formula & method & Vickers hardness [kgf/mm²] \\
\hline
AsS (realgar, natural mineral, mean) & experiment & 56 \\
Ti (polycrystal, annealed iodide titanium, 10 kg load) & experiment & 105 \\
SiC (ceramic, 298 K) & experiment & 2550 \\
Ir (annealed, approximate guide value) & experiment & 220 \\
W ((111) face, 100 g load, zone melted) & experiment & 396 \\
Ta0.99O0.01 (oxygen dissolved in annealed tantalum) & experiment & 250 \\
Ni (film, electrodeposited) & experiment & 250 \\
PuNi (Cmcm, TlI type) & experiment & 250 \\